Values from experiment

| composition | Grüneisen parameter, measured |
|---|---|
| MgSiO3 (perovskite, thermodynamic, derived from thermal expansion data) | 1.77 |
| Zr (hexagonal, anisotropic component, strain parallel to c, along c, 300 K) | 1.03 |
| Mg1.8Fe0.2SiO4 (olivine, 300 K) | 1.25 |
| MgO (Fm-3m, rock salt, 293 K) | 1.515 |